Measured properties

compound & method & activation energy of diffusion [eV] \\
\hline
Fe (α, for Fe) & experiment & 2.6 \\
Si (for Si) & experiment & 5.13 \\
PbSe (1e+18 carriers per cm³, for Cu) & experiment & 0.31 \\
GaSb (component marked (s), for Li, 800 to 930 K) & experiment & 1.9 \\
Si (for O) & experiment & 2.55 \\
BeO (lattice diffusion, for Be) & experiment & 3.9799 \\
Fe (for N, 748 to 898 K) & experiment & 0.79805 \\
Ge (6e+18 carriers per cm³, n-type, for Ge, 1023 to 1143 K) & experiment & 2.6 \\
Si (for As) & experiment & 4.14 \\
Ni (for Mo) & experiment & 2.98 \\
Si (intrinsic, singly negative vacancy term, for P) & experiment & 4 \\
MgO (for Co, 1273 to 2123 K) & experiment & 2.06 \\
Cu0.71Sb0.29 (β, for Cu, 773 to 923 K) & experiment & 0.252 \\
CuI (γ, for Cu) & experiment & 1.3 \\
Pb0.93In0.07 (for Ag) & experiment & 0.56 \\
GaSb (for Sb) & experiment & 3.4 \\
InAs (for Ge) & experiment & 1.17 \\
Bi2Te3 (for Ag, in the basal plane) & experiment & 0.42 \\
ZrO2 (monoclinic, for O) & experiment & 2.3 \\
SiO2 (amorphous, vitreous silica, diffusing as H2 molecules, for H) & experiment & 0.3385 \\
KI (for Cl, 773 to 923 K) & experiment & 1.13 \\
PbCl2 (for Pb) & experiment & 1.5524 \\
KCl (for Na, 843 to 1023 K) & experiment & 1.75 \\
MgO (given as impurity migration energy, for Ca) & experiment & 2.13 \\